Reported measurements

As measured, ZnWO4 (powder, wolframite) is found to have a unit cell of a = 4.689 Å, b = 5.724 Å, c = 4.932 Å.

As measured, Au is found to have a unit cell of a = 4.07 Å.